Q: What density has been measured for CrNbSi (P-62m, Fe2P type)?
A: 6.6 g/cm³.